Values from experiment

compound & method & unit cell \\
\hline
Cu0.5Pd0.5 (cF4, high-temperature modification) & experiment & a = 3.77 Å \\
Hg1.49Re0.5Ba4Ca5Cu7O20 (2457) & experiment & c = 34.377 Å \\